Band gap
- Mo₃C₂: 0 eV
- InMo₆Se₈: 0 eV